[experimental] MgAl2O4 (square of refractive index, labelled sodium D line): electronic permittivity = 2.95
[experimental] CuBr (F-43m, zincblende): electronic permittivity = 4.08
[experimental] Na0.95Ca0.05Al1.05Si2.95O8 (albite, at optical frequencies, natural mineral): electronic permittivity = 2.36
[experimental] LiI: electronic permittivity = 3.55
[experimental] Ga2O3 (film, from Cauchy fit of refractive index, 290-900 nm): electronic permittivity = 3.57
[experimental] Hg(CNO)2 (fulminate): electronic permittivity = 2.4
[experimental] BaSnO3 (melt-grown, 298 K): electronic permittivity = 3.39
[experimental] ZnS (F-43m, zincblende): electronic permittivity = 5
[experimental] Ti2O3 (in the basal plane): electronic permittivity = 31.2
[experimental] PbSe: electronic permittivity = 25
[experimental] ZnO (P63mc, wurtzite, from Sellmeier fit to measured index, in the basal plane, 298 K): electronic permittivity = 3.68
[experimental] NaCl: electronic permittivity = 2.34
[experimental] InAs: electronic permittivity = 11.74
[experimental] BaSnO3 (Pm-3m, cubic perovskite, melt-grown): electronic permittivity = 3.39
[experimental] CdS (in the basal plane, 300 K): electronic permittivity = 5.23
[experimental] HgS (α (cinnabar), along c): electronic permittivity = 7.9
[experimental] CaO (Fm-3m, NaCl type): electronic permittivity = 3.28
[experimental] Al2O3 (corundum, at optical frequencies, in the basal plane): electronic permittivity = 3.14
[experimental] CsCl (from n squared): electronic permittivity = 2.6
[experimental] Rb2MnCl4 (I4/mmm, K2NiF4 type, in the basal plane, 80 K): electronic permittivity = 2.6
[experimental] CuBr: electronic permittivity = 4
[experimental] Mg2Si (Fm-3m): electronic permittivity = 13.3
[experimental] PbSe (298 K): electronic permittivity = 21
[experimental] AlSb (cubic): electronic permittivity = 9.88
[experimental] GaSe (high frequency): electronic permittivity = 7.443
[experimental] AgCl (square of refractive index): electronic permittivity = 4
[experimental] CeB6 (film, imperfect film; bound-electron part): electronic permittivity = 14
[experimental] InI: electronic permittivity = 7.7
[experimental] CuGeO3 (along y): electronic permittivity = 3
[experimental] Bi2S3 (Sb2S3 type, in the basal plane, 90 K): electronic permittivity = 9
[experimental] MnS (γ): electronic permittivity = 6
[experimental] CuBr (background dielectric constant at exciton resonance): electronic permittivity = 4.06